Measured properties

When KH2PO4 (measured with d36 = -20.9) is measured, the piezoelectric coefficient d14 is 1.3 pC/N.
Researchers measured NH4H2PO4 (tetragonal paraelectric, 293 K) and found that its piezoelectric coefficient d14 is 1.76 pC/N.
When SiO2 (α-quartz, left-handed) is measured, the piezoelectric coefficient d14 is 0.67 pC/N.
When Li2SO4(H2O) (monoclinic, 298 K) is measured, the piezoelectric coefficient d14 is 4.67 pC/N.